Experimental results

| composition | unit cell, lab-measured |
|---|---|
| Na3.59Eu2.41GaSb4 (hexagonal, 200 K) | a = 10.114 Å, c = 7.805 Å |
| Zr2SC (211 MAX phase) | a = 3.4 Å, c = 12.13 Å |